Experimental results

Q: What bulk modulus has been measured for Ni (220 K)?
A: 185 GPa.

Q: What bulk modulus has been measured for Ni2SiO4 (olivine, adiabatic, 298 K)?
A: 165 GPa.

Q: What bulk modulus has been measured for Ni2SiO4 (Fd-3m, spinel, adiabatic, 298 K)?
A: 226 GPa.

Q: What bulk modulus has been measured for CdTe?
A: 42 GPa.

Task: give the experimental result for H2O (P63/mmc, polycrystal, ice Ih, isothermal, converted from adiabatic, 260 K).
Answer: bulk modulus 9 GPa

Task: give the experimental result for Co (P63/mmc, hcp).
Answer: bulk modulus 195 GPa

Q: What bulk modulus has been measured for Ge?
A: 78 GPa.

Q: What bulk modulus has been measured for CaF2 (fluorite, isothermal)?
A: 81 GPa.

Task: give the experimental result for C (Fd-3m, diamond, isotopically enriched, 99.2% 13C).
Answer: bulk modulus 443 GPa

Task: give the experimental result for KAlSi3O8 (microcline, adiabatic, Voigt-Reuss-Hill average, 298 K).
Answer: bulk modulus 55 GPa

Q: What bulk modulus has been measured for Mg2SiO4 (Fd-3m, ringwoodite, anhydrous)?
A: 182 GPa.

Q: What bulk modulus has been measured for Fe0.98O (wüstite, pressure derivative assumed 4)?
A: 169 GPa.

Task: give the experimental result for Pd77.5Ni6Si16.5 (amorphous, using estimated density, 298 K).
Answer: bulk modulus 170 GPa

Task: give the experimental result for KCl (cubic, 160 K).
Answer: bulk modulus 19 GPa

Task: give the experimental result for SiC (β (cubic)).
Answer: bulk modulus 224 GPa

Task: give the experimental result for KI (from single-crystal elastic constants, 298 K).
Answer: bulk modulus 12 GPa

Task: give the experimental result for ZrFe2 (Fd-3m, C15, 0.9% porosity).
Answer: bulk modulus 148 GPa

Q: What bulk modulus has been measured for Sn (I41/amd, β (body-centered tetragonal))?
A: 57 GPa.

Task: give the experimental result for NaI (Fm-3m, NaCl structure, adiabatic, 298 K).
Answer: bulk modulus 15 GPa

Q: What bulk modulus has been measured for Ca?
A: 17 GPa.

Q: What bulk modulus has been measured for Ti4AlN2.9 (MAX 413)?
A: 216 GPa.

Q: What bulk modulus has been measured for AgCl (Fm-3m, rock salt, adiabatic, 300 K)?
A: 44 GPa.

Task: give the experimental result for Mg10Si3O18H4 (superhydrous phase B, isothermal, P-V-T fit with K' fixed at 5.8, Au pressure scale).
Answer: bulk modulus 132 GPa

Q: What bulk modulus has been measured for BaSnO3 (ceramic, cubic)?
A: 146 GPa.

Task: give the experimental result for EuO (powder, isothermal, pressure derivative assumed 4).
Answer: bulk modulus 97 GPa

Task: give the experimental result for ZnAs2.
Answer: bulk modulus 56 GPa

Q: What bulk modulus has been measured for LiCl (Fm-3m, rock salt, isothermal, 295 K)?
A: 30 GPa.

Q: What bulk modulus has been measured for C (fcc C70)?
A: 7.9 GPa.

Task: give the experimental result for MgO (adiabatic, from single-crystal elastic constants, 240 K).
Answer: bulk modulus 156 GPa

Task: give the experimental result for Pb (Fm-3m, fcc, 298 K).
Answer: bulk modulus 46 GPa

Q: What bulk modulus has been measured for Be (isothermal)?
A: 119 GPa.

Q: What bulk modulus has been measured for NaAlSi3O8 (low albite, pressure derivative 6)?
A: 54 GPa.